Measured properties

## Ba2NaNb5O15 (orthorhombic 2mm)
Measured results
piezoelectric coefficient e32: -0.3 C/m²